Experimental results

Q: What elastic constant C12 has been measured for SiC (P63mc, 4H)?
A: 108 GPa.

Task: give the experimental result for Ta (adiabatic, 0 K).
Answer: elastic constant C12 158.2 GPa

Q: What elastic constant C12 has been measured for Y3Fe5O12 (Ia-3d, garnet)?
A: 109.5 GPa.

Task: give the experimental result for LiI (Fm-3m, rock salt).
Answer: elastic constant C12 14 GPa

Task: give the experimental result for SiO2 (coesite, 298 K).
Answer: elastic constant C12 82 GPa

Task: give the experimental result for Cu0.72Zn0.28 (28% Zn).
Answer: elastic constant C12 111 GPa

Task: give the experimental result for RbF.
Answer: elastic constant C12 12.5 GPa

Task: give the experimental result for (ZrO2)0.821(Y2O3)0.179 (cubic).
Answer: elastic constant C12 110.8 GPa

Q: What elastic constant C12 has been measured for Fe (cubic)?
A: 135.44 GPa.

Q: What elastic constant C12 has been measured for Nb (773 K)?
A: 124.98 GPa.

Task: give the experimental result for ZnSe (F-43m, zincblende, 298 K).
Answer: elastic constant C12 53 GPa

Task: give the experimental result for Be (hexagonal, adiabatic, 298 K).
Answer: elastic constant C12 27 GPa